- Si (acceptor, low impurity concentration, for B): defect level above the valence band (experimental) 0.045 eV
- GaAs (acceptor, in Li-saturated crystals after cooling, for Li): defect level above the valence band (experimental) 0.023 eV
- GaAs (hole trap activation energy, Fe-diffused VPE material, interpreted as Fe-related, for Fe): defect level above the valence band (experimental) 0.59 eV
- GaAs (acceptor, for Si): defect level above the valence band (experimental) 0.0345 eV
- SiC (P63mc, 6H, deep B acceptor, lower level of doublet, B-diffused junction, for B): defect level above the valence band (experimental) 0.63 eV
- SiC (F-43m, 3C, acceptor, deep level, for B): defect level above the valence band (experimental) 0.73 eV
- YAlO3 (perovskite, Ti3+ level, approximate, for Ti): defect level above the valence band (experimental) 4.2 eV
- SiC (P63mc, 6H, acceptor, thermal ionisation, for Ga): defect level above the valence band (experimental) 0.29 eV